Reported measurements

- CuCl2(H2O)2 (298 K): formation enthalpy (experimental) -808 kJ/mol
- PaBr4 (298 K): formation enthalpy (experimental) -824 kJ/mol
- NiSeO3(H2O)2 (298 K): formation enthalpy (experimental) -1109.3 kJ/mol
- K2MnO4 (orthorhombic): formation enthalpy (experimental) -1180 kJ/mol
- BeSO4 (tetragonal, 298 K): formation enthalpy (experimental) -1205.2 kJ/mol
- SiC (hexagonal, 298 K): formation enthalpy (experimental) -66.9 kJ/mol
- CdTe (298 K): formation enthalpy (experimental) -103 kJ/mol
- SrS (298 K): formation enthalpy (experimental) -452.3 kJ/mol
- As2O4 (298 K): formation enthalpy (experimental) -734.8 kJ/mol
- CrCl2 (298 K): formation enthalpy (experimental) -406.12 kJ/mol
- AgP2 (298.15 K): formation enthalpy (experimental) -43.3 kJ/mol
- SiC (cubic, 298 K): formation enthalpy (experimental) -66.9 kJ/mol
- YbSe (mean of second and third law, EuSe thermal functions used, 298 K): formation enthalpy (experimental) -443.9 kJ/mol
- LiH: formation enthalpy (experimental) -89.96 kJ/mol
- (NH4)3PO4 (relative to white phosphorus, 298.15 K): formation enthalpy (experimental) -1671.9 kJ/mol
- Ca3Al2Si3O12 (Ia-3d, grossular, 298.15 K): formation enthalpy (experimental) -6640 kJ/mol
- K2O (298 K): formation enthalpy (experimental) -363.2 kJ/mol
- Ni3Si2 (orthorhombic, 298 K): formation enthalpy (experimental) -224 kJ/mol
- NaClO4 (298 K): formation enthalpy (experimental) -383.3 kJ/mol
- CdSb (orthorhombic, 298 K): formation enthalpy (experimental) -13.3 kJ/mol
- SiO2 (trigonal, 298 K): formation enthalpy (experimental) -911.5 kJ/mol
- Mg3Al2Si3O12 (pyrope, 298 K): formation enthalpy (experimental) -6282.1 kJ/mol
- NpBr3 (hexagonal, 298 K): formation enthalpy (experimental) -725 kJ/mol
- KAlSi3O8 (microcline, from the elements, adjusted for consistency with phase equilibria, 298 K): formation enthalpy (experimental) -3970.8 kJ/mol